Values from experiment

composition & method & unit cell \\
\hline
LiFePO4 (olivine) & experiment & a = 10.329 Å, b = 6.007 Å, c = 4.691 Å \\
LiBH4 (orthorhombic) & experiment & a = 6.8 Å, b = 4.44 Å \\
GdFeO3 (GdFeO3 type, Pbnm setting) & experiment & a = 5.349 Å, b = 5.609 Å, c = 7.669 Å \\
PdSe (P42/mbc) & experiment & a = 11.565 Å, c = 6.998 Å \\
Ho2O2SO4 (powder) & experiment & a = 13.291 Å, b = 4.135 Å, c = 8.003 Å \\
Mn5Ge3 (hexagonal) & experiment & a = 7.184 Å, c = 5.053 Å \\
Ba(Gd0.67W0.33)O3 (Fm-3m, (NH4)3FeF6 structure, ordered perovskite) & experiment & a = 8.411 Å \\
MoC (P63/mmc, γ' (Bi)) & experiment & a = 2.93 Å, c = 10.97 Å \\
Cu1.77S (digenite, deformed fluorite, cubic, S-rich side, 298 K) & experiment & a = 5.554 Å \\
CeFeGe3 (I4mm, BaNiSn3 type) & experiment & a = 4.337 Å \\
Ti4GeC3 (P63/mmc) & experiment & a = 3.1 Å, c = 22.85 Å \\
SrAl2O4 (P63, hexagonal, high-temperature polymorph) & experiment & a = 8.926 Å, c = 8.498 Å \\
Ba(Ba0.5Ta0.5)O2.75 (perovskite, (NH4)3FeF6 type) & experiment & a = 8.69 Å \\
AgCd & experiment & a = 3.02 Å, c = 4.89 Å \\
Ba4Ge3Se9Br2 (hexagonal) & experiment & a = 10.235 Å, c = 12.531 Å \\
Pb(Ni0.3333Sb0.6667)0.02(Zr0.51Ti0.49)0.98O3 (powder, tetragonal perovskite, calcined powder, coexisting rhombohedral phase) & experiment & a = 4.031 Å, c = 4.127 Å \\